Energy gap
- Co2O3: 1.8 eV
- BiFeWO6: 2.35 eV